Laboratory data

In the laboratory, PbO shows a density of 9.3 g/cm³.

In the laboratory, Na(NH4)H(PO4)(H2O)4 (stercorite, 298 K) shows a density of 1.6 g/cm³.

In the laboratory, Na2O (298 K) shows a density of 2.4 g/cm³.

According to lab measurements, MgSiO3 (Pbca, enstatite) has a density of 3.3 g/cm³.

According to lab measurements, Zr (P63/mmc, alpha, hcp, 298.15 K) has a density of 6.5 g/cm³.

According to lab measurements, Zn(BrO3)2(H2O)6 (cubic) has a density of 2.6 g/cm³.

In the laboratory, KH2AsO4 (tetragonal, 277 K) shows a density of 2.9 g/cm³.

In the laboratory, Na2Ca2Si3O9 (trigonal) shows a density of 2.8 g/cm³.